Experiment gives GaAs (at 10 GHz, high-resistivity (>10^3 ohm m)) a static permittivity of 13.
Experiments find that BaGa0.8Fe11.2O19 (ceramic, M-type hexaferrite, 4.4% porous, sintered with 3 wt% Bi2O3) has a static permittivity of 15.
Experiment gives Pb(Zn0.3333Nb0.6667)O3 (perovskite, along [001]) a static permittivity of 3600.
Experiments find that TiTe3O8 (ceramic, at 5 GHz, over 95% dense) has a static permittivity of 50.
Experiment gives Al2O3 (sapphire, room or low temperature, not distinguished, in the basal plane) a static permittivity of 9.4.
Experiments find that PbTiO3 (film, c-axis oriented film, along c) has a static permittivity of 97.
Experiments find that LiNbO3 (constant stress (free), along c) has a static permittivity of 28.
Experiment gives GaSb (at THz frequencies) a static permittivity of 16.